{"formula": "NiI2 (hexagonal)", "source": "experimental", "unit cell": "c = 19.6 Å"}